Laboratory data

| compound | saturation moment per atom [μB], measured |
|---|---|
| LiTbF4 (scheelite, 4.2 K) | 1.48 |
| Fe2N (Pbcn, ζ) | 0.033 |
| Fe3O4 (spinel, saturation moment per formula unit) | 0.586 |
| Ba2Cu2Fe12O22 (Y-type hexagonal ferrite, 0 K) | 0.187 |
| Dy0.4Pr0.6Co5 | 0.95 |
| SmFeO3 (orthoferrite, weak ferromagnetic moment of canted antiferromagnet) | 0.0082 |
| Ni0.5Zn0.5Fe2O4 | 0.743 |
| RhMn0.8Bi0.2 | 1.75 |
| Fe3O4 (Fd-3m, inverse spinel) | 0.571 |
| SmFe10SiC0.5 (spontaneous magnetization, 4.2 K) | 1.18 |
| CuCr2Te4 (Fd-3m, spinel, 4 K) | 0.704 |
| Ni1.5Cr(CN)6 (powder, Prussian blue type, fcc, per formula unit without water; hydrated) | 0.384 |